Experimental results

Q: What solid solubility has been measured for Ge (maximum, for Sn, 505 to 673 K)?
A: 5e+20 per cm³.

Task: give the experimental result for InAs (for S, 1123 K).
Answer: solid solubility 5e+20 per cm³

Task: give the experimental result for SiC (growth on (0001) face, for B, 2573 K).
Answer: solid solubility 1.5e+20 per cm³

Q: What solid solubility has been measured for Ge (maximum, for Sb)?
A: 1.2e+19 per cm³.

Q: What solid solubility has been measured for Si (doped with 5e18 cm-3 P, for Mn, 973 K)?
A: 1.1e+13 per cm³.

Task: give the experimental result for InP (maximum Zn concentration in diffusion profile, undoped host, for Zn, 773 K).
Answer: solid solubility 1e+19 per cm³

Task: give the experimental result for Si (for Sb, 1273 K).
Answer: solid solubility 2e+19 per cm³

Q: What solid solubility has been measured for Si (for Co, 1573 K)?
A: 2.5e+16 per cm³.